| composition | magnetic order, experimental |
|---|---|
| FeSn2 (tetragonal) | antiferromagnetic |
| UCo0.95Fe0.05Al | ferromagnetic |